Measured properties

Bi0.5Sb1.5Te3 (film, across film plane, 690 nm thick PLD film, 298 K) was studied experimentally, and its thermal conductivity equals 0.97 W/(m K).
La (α, dhcp, 298 K) was studied experimentally, and its thermal conductivity equals 13.4 W/(m K).
Yb0.05Y0.95AlO3 (along c, 199 K) was studied experimentally, and its thermal conductivity equals 10.7 W/(m K).
BN (ceramic, parallel to pressing direction, 2.08 g/cm3, contains 6% B2O3, 373 K) was studied experimentally, and its thermal conductivity equals 23.1 W/(m K).
As measured, Ga2O3 (β, undoped, Czochralski-grown, along [100], 298 K) is found to have a thermal conductivity of 12.2 W/(m K).
LiInS2 (along a) was studied experimentally, and its thermal conductivity equals 6 W/(m K).
Ga (along b, 273 K) was studied experimentally, and its thermal conductivity equals 88.6 W/(m K).
Au (Fm-3m, fcc, 300 K) was studied experimentally, and its thermal conductivity equals 317 W/(m K).
As measured, Al2O3 (R-3c, sapphire, 80 K) is found to have a thermal conductivity of 900 W/(m K).
As measured, SiC (473 K) is found to have a thermal conductivity of 100 W/(m K).
Al2O3 (ceramic, α, 77 K) was studied experimentally, and its thermal conductivity equals 150 W/(m K).
As measured, U (298 K) is found to have a thermal conductivity of 27.5 W/(m K).
As measured, Yb0.29Fe0.76Co3.24Sb12.5 (Im-3, 3.4e+19 carriers per cm³, filled skutterudite, p-type, total, 300 K) is found to have a thermal conductivity of 2.46 W/(m K).
HfO2 (ceramic, technical insulator ceramic, not fully dense, 300 K) was studied experimentally, and its thermal conductivity equals 1.5 W/(m K).
As measured, NaCl (973 K) is found to have a thermal conductivity of 1.7 W/(m K).
As measured, KAlSi3O8 (P-1, microcline) is found to have a thermal conductivity of 2.47 W/(m K).
As measured, TiO2 (polycrystal, sample density 4.157 g/cm3, 1200 K) is found to have a thermal conductivity of 3.28 W/(m K).
Fe3O4 (magnetite, 1073 K) was studied experimentally, and its thermal conductivity equals 3.5 W/(m K).
Ti0.26667Zr0.26667Hf0.26667V0.1Ta0.1CoSb (polycrystal, half-Heusler, lattice part, 323 K) was studied experimentally, and its thermal conductivity equals 3.3 W/(m K).
SiO2 (quartz, in the basal plane, 400 K) was studied experimentally, and its thermal conductivity equals 4.71 W/(m K).
As measured, Si3N4 (ceramic, 300 K) is found to have a thermal conductivity of 10 W/(m K).
GaP (undoped, 298 K) was studied experimentally, and its thermal conductivity equals 110 W/(m K).
Ho (along c, 150 K) was studied experimentally, and its thermal conductivity equals 18 W/(m K).
B4C (ceramic, 10B-enriched, 96% dense, 1460 K) was studied experimentally, and its thermal conductivity equals 11 W/(m K).
CaO (ceramic, corrected to zero porosity, 373 K) was studied experimentally, and its thermal conductivity equals 15.24 W/(m K).
SiO2 (amorphous, film, sputtered, about 1000 nm thick, 2220 kg/m3, 300 K) was studied experimentally, and its thermal conductivity equals 1 W/(m K).
Tm (hcp, 298 K) was studied experimentally, and its thermal conductivity equals 16.9 W/(m K).
U (α (orthorhombic), 293 K) was studied experimentally, and its thermal conductivity equals 25.1 W/(m K).
As measured, NbB2 (296 K) is found to have a thermal conductivity of 17 W/(m K).
U (973 K) was studied experimentally, and its thermal conductivity equals 43.5 W/(m K).
As measured, Sn (298 K) is found to have a thermal conductivity of 61 W/(m K).
TiB2 (ceramic, 300 K) was studied experimentally, and its thermal conductivity equals 65 W/(m K).